[experimental] SiC: thermal conductivity = 4.4 W/(cm K)
[experimental] C (Fd-3m, diamond, type IIa, approximate, 500 K): thermal conductivity = 11 W/(cm K)
[experimental] CaSnO3 (ceramic, sample density 5.08 g/cm3, water absorption 0.57%, 374 K): thermal conductivity = 0.03 W/(cm K)
[experimental] ThC (Fm-3m, NaCl type): thermal conductivity = 0.29 W/(cm K)
[experimental] Bi2Te3 (p-type, 298 K): thermal conductivity = 0.021 W/(cm K)
[experimental] Al2O3 (probably bulk crystalline value): thermal conductivity = 0.3 W/(cm K)
[experimental] KCl (lattice part): thermal conductivity = 0.06 W/(cm K)
[experimental] Pt (1000 K): thermal conductivity = 0.73 W/(cm K)
[experimental] TiN (film): thermal conductivity = 0.33 W/(cm K)
[experimental] KH2AsO4 (tetragonal, along c, 182 K): thermal conductivity = 0.017 W/(cm K)
[experimental] YAlO3 (Nd-doped laser crystal): thermal conductivity = 0.11 W/(cm K)
[experimental] BeO (371.2 K): thermal conductivity = 1.9 W/(cm K)